Experimental results

Q: What elastic constant C11 has been measured for CsH2AsO4 (tetragonal)?
A: 51.6 GPa.

Q: What elastic constant C11 has been measured for NaCl (Fm-3m, halite)?
A: 49.5 GPa.

Q: What elastic constant C11 has been measured for HgTe (cubic)?
A: 58.5 GPa.

Task: give the experimental result for Ni.
Answer: elastic constant C11 243.6 GPa

Q: What elastic constant C11 has been measured for BaF2 (adiabatic, 298 K)?
A: 89.5 GPa.

Q: What elastic constant C11 has been measured for (Fe0.52Ca0.01Mn0.46)3Al2Si3O12 (garnet)?
A: 306.5 GPa.

Task: give the experimental result for Li (175 K).
Answer: elastic constant C11 13.42 GPa

Task: give the experimental result for Fe2SiO4 (400 K).
Answer: elastic constant C11 262.2 GPa